Values from experiment

Q: What Young's modulus has been measured for Ru (P63/mmc, close-packed hexagonal, 293 K)?
A: 414 GPa.

Task: give the experimental result for BeO (1493 K).
Answer: Young's modulus 345 GPa